## Y4Al2O9
Measured results
monoclinic angle β: 108.53 °

## NaScBP2O6(OH)3(HO)PO3 (monoclinic)
Measured results
monoclinic angle β: 94.201 °

## Fe2(SO4)3(H2O)7.25 (kornelite)
Measured results
monoclinic angle β: 96.8 °

## Ca3UO6
Measured results
monoclinic angle β: 90.6 °

## Na2CaMg5Si8O22(OH)2 (richterite, 298 K)
Measured results
monoclinic angle β: 104.3 °

## Na2Cr2O7(H2O)2 (monoclinic)
Measured results
monoclinic angle β: 94.9 °

## VO2 (monoclinic VO2(M), below the 68 C transition)
Measured results
monoclinic angle β: 122.64 °

## GdBr3(H2O)6 (monoclinic)
Measured results
monoclinic angle β: 93.43 °

## Li2RhF6 (Na2SnF6 type)
Measured results
monoclinic angle β: 117.1 °

## Al4FeSi (τ6, monoclinic)
Measured results
monoclinic angle β: 91 °

## Ca4GdO(BO3)3 (Yb-doped)
Measured results
monoclinic angle β: 101.17 °

## K2MoO4 (powder, monoclinic)
Measured results
monoclinic angle β: 115.73 °

## Sm2(SO4)3(H2O)8 (alternative monoclinic cell setting, beta near 118 deg)
Measured results
monoclinic angle β: 117.5 °

## W12O34 (powder, spark plasma sintered, from only 10 main reflections)
Measured results
monoclinic angle β: 105.77 °

## Ca4MgAl4(PO4)6(OH)4(H2O)12 (montgomeryite)
Measured results
monoclinic angle β: 91.47 °

## SrIrO3 (monoclinic)
Measured results
monoclinic angle β: 93.6 °

## Ag2CuPbBi6S13 (mummeite)
Measured results
monoclinic angle β: 92.9 °

## CaSO4(H2O)2 (gypsum)
Measured results
monoclinic angle β: 118.4 °

## Na2Sb4O7
Measured results
monoclinic angle β: 149.4 °

## V2TiO5 (berdesinskiite)
Measured results
monoclinic angle β: 111.47 °

## Pb4(CO3)Cl6(H2O) (barstowite)
Measured results
monoclinic angle β: 91.48 °

## PbSeO3 (molybdomenite)
Measured results
monoclinic angle β: 112.8 °

## Nd2(WO4)3 (monoclinic, 298 K)
Measured results
monoclinic angle β: 109.77 °

## Bi0.85Tb0.15FeO3 (ceramic, GdFeO3-type orthorhombic, monoclinic perovskite subcell, monoclinic perovskite subcell, nominal composition, coexists with rhombohedral phase, 298 K)
Measured results
monoclinic angle β: 92.02 °

## CsMnF4(H2O)2 (described in C2, 298 K)
Measured results
monoclinic angle β: 131.46 °

## AgPO3 (monoclinic)
Measured results
monoclinic angle β: 93.5 °

## CaAl2Si4O12(H2O)4 (laumontite)
Measured results
monoclinic angle β: 112 °

## SCl3SbCl6
Measured results
monoclinic angle β: 108.06 °

## SnTa2O6 (thoreaulite)
Measured results
monoclinic angle β: 91 °

## Ba2P7Cl (monoclinic)
Measured results
monoclinic angle β: 95.27 °

## Ba2Ni3F10
Measured results
monoclinic angle β: 111.92 °

## AgNbO3 (perovskite)
Measured results
monoclinic angle β: 90.57 °